Measured properties

composition & method & density [g/cm³] \\
\hline
Ta (298 K) & experiment & 16.69 \\
TiTe2 (P-3m1) & experiment & 6.28 \\
Fe3O4 (Fd-3m, magnetite, relative density of mineral) & experiment & 5.18 \\
AgSbS2 (miargyrite) & experiment & 5.36 \\
KAl2Si3BO10(OH)2 (boromuscovite 1M) & experiment & 2.9 \\
Y3Fe5O12 & experiment & 5.172 \\
NaAlSi3O8 (albite, triclinic) & experiment & 2.605 \\
NaI (0.1% Tl-doped, specific gravity) & experiment & 3.67 \\
Na2CO3(H2O)10 (293 K) & experiment & 1.469 \\
Li2TiO3 & experiment & 3.43 \\
FeAsS (arsenopyrite, calculated from measured cell) & experiment & 6.28 \\
Sn (293 K) & experiment & 7.2984 \\
H2O (ice VI, high-pressure phase at atmospheric pressure, 100 K) & experiment & 1.31 \\
FeO(OH) (γ, lepidocrocite, 298 K) & experiment & 3.972 \\
CaCuAlSi2O6(OH)3 (papagoite, pure mineral) & experiment & 3.25 \\
Al6Si2O13 (mullite, given as specific gravity) & experiment & 3.16 \\
Cu2S (chalcocite, specific gravity of natural mineral) & experiment & 5.7 \\
Pr & experiment & 6.772 \\
TlBr (cubic) & experiment & 7.5 \\
ZrCl4 (monoclinic) & experiment & 2.8 \\
CuNd3GeS7 (hexagonal, calculated from X-ray cell) & experiment & 5.123 \\
Ag3Hg2 (paraschachnerite, X-ray density from cell) & experiment & 12.98 \\
Gd (298 K) & experiment & 7.898 \\
Mn0.25Ti0.66O (Fd-3m, spinel type, X-ray, vacancies not counted) & experiment & 5.07 \\